When SiO2 (amorphous, fused silica) is measured, the transverse speed of sound is 3700 m/s. Researchers measured Zn4Si2O7(OH)2(H2O) (hemimorphite, single observed shear mode, near b-c plane; along = direction cosines, along [-0.008,1.000,0.006], 298 K) and found that its transverse speed of sound is 2166 m/s.